Laboratory data

Fe3O4 (200 K) was studied experimentally, and its magnetic anisotropy constant equals -0.0131 MJ/m³.